Reported measurements

Researchers measured PbTe (against ZnTe source, for Te, 77 K) and found that its isomer shift is -0.2 mm/s.
Researchers measured FeS2 (Pnnm, marcasite, relative to metallic iron, for Fe, 298 K) and found that its isomer shift is 0.25 mm/s.
When Fe0.926Ni0.067Co0.007 (kamacite, relative to α-Fe at 295 K; phase in Dronino meteorite, for Fe, 295 K) is measured, the isomer shift is 0.021 mm/s.
Researchers measured SrFe9Cr3O19 (12k site, relative to Rh, paramagnetic, for Fe, 800 K) and found that its isomer shift is -0.07 mm/s.
When ZnTe (against 125I/Cu, for Te, 82 K) is measured, the isomer shift is 0.08 mm/s.
When Y3Fe5O12 (Ia-3d, powder, garnet, 16(a) site, relative to alpha-Fe at room temperature, for Fe, 298 K) is measured, the isomer shift is 0.38 mm/s.
When SbSBr (against SnO2 (121Sn source), for Sb, 77 K) is measured, the isomer shift is -16 mm/s.
When Fe3C (Pnma, cementite (θ), against α-Fe; extracted from tempered Fe-C-Si alloy, for Fe, 298 K) is measured, the isomer shift is 0.19 mm/s.
When Li2Sn5 (relative to BaSnO3, 8i site, for Sn, 298 K) is measured, the isomer shift is 2.5 mm/s.
Researchers measured CuFeS2 (chalcopyrite, relative to stainless steel, for Fe) and found that its isomer shift is 0.36 mm/s.
When Ba(SnF3)2 (against alpha-Sn, for Sn, 80 K) is measured, the isomer shift is 1.1 mm/s.
Researchers measured FeNb0.5W0.5O4 (Fe3+ doublet, two-doublet fit, relative to Rh matrix, for Fe, 573 K) and found that its isomer shift is 0.28 mm/s.
When Sr0.95Ca0.05Fe0.5Co0.5O2.67 (cubic perovskite, against alpha-Fe, nucleogenic 57Fe on Co sites, doublet B of three-doublet fit, for Fe, 298 K) is measured, the isomer shift is -0.02 mm/s.
Researchers measured Cs2(AuBr2)(AuCl4) (powder, Au(III) site; reference stated as -1.276 mm/s shift relative to alpha-Fe, for Au, 16 K) and found that its isomer shift is 1.5 mm/s.
When K2OsCl5N (36.2 keV line of 189Os, relative to 189Ir metal source, for Os) is measured, the isomer shift is -0.47 mm/s.
When Fe3O4 (powder, magnetite, against alpha-Fe at room temperature, octahedral B site, natural magnetite in granite, for Fe, 298 K) is measured, the isomer shift is 0.64 mm/s.
When Na3H2IO6 (129I, relative to ZnTe source, for I) is measured, the isomer shift is -3.4 mm/s.
When FeS2 (marcasite, centre shift vs Fe, octahedral Fe2+, for Fe, 298 K) is measured, the isomer shift is 0.27 mm/s.
When GdAl3 (155Gd, against GdF3, for Gd) is measured, the isomer shift is -0.16 mm/s.
When Fe0.6Mn0.315Al0.075C0.01 (polycrystal, fcc austenite, relative to alpha-Fe, mean of hyperfine field distribution, for Fe, 298 K) is measured, the isomer shift is -0.15 mm/s.
Researchers measured Fe2O3 (R-3c, powder, hematite, relative to metallic Fe; unshocked starting powder mixed with ZnO, for Fe, 298 K) and found that its isomer shift is 0.37 mm/s.
When Mg2.2Fe2.3Mn0.1Si2.9Al2.4(OH)7.9O10 (chlorite, relative to Fe; Fe3+, for Fe, 298 K) is measured, the isomer shift is 0.23 mm/s.
When Fe0.33NbS2 (relative to Fe metal, for Fe, 300 K) is measured, the isomer shift is 0.79 mm/s.
Researchers measured Fe2O3 (maghemite, relative to Fe metal; 502 kOe component, for Fe, 300 K) and found that its isomer shift is 0.25 mm/s.
Researchers measured Fe0.46Al0.54 (Pm-3m, powder, B2, against alpha-Fe; B2 singlet in as-sintered two-phase Fe36Al64 sample, for Fe, 298 K) and found that its isomer shift is 0.29 mm/s.
When YFeO3 (relative to alpha iron at RT, for Fe, 293 K) is measured, the isomer shift is 0.3 mm/s.
When Na2H4TeO6 (against 125I/Cu, at liquid nitrogen temperature, for Te) is measured, the isomer shift is -1.1 mm/s.
When XeF4 (solid, 129Xe, relative to elemental Xe absorber, for Xe) is measured, the isomer shift is 0.4 mm/s.
When TeO2 (against 125I/Cu, for Te) is measured, the isomer shift is 0.73 mm/s.
When SrTiO3 (dilute Fe impurity of valence below 3+, Fe-Mo co-doped crystal, vs sodium nitroprusside, for Fe) is measured, the isomer shift is 0.04 mm/s.
Researchers measured Pt (dilute 57Fe impurity in host metal, relative to metallic iron, for Fe, 298 K) and found that its isomer shift is 0.35 mm/s.
When FeS2 (Pa-3, pyrite, relative to alpha-Fe, mineral in coal, for Fe, 298 K) is measured, the isomer shift is 0.28 mm/s.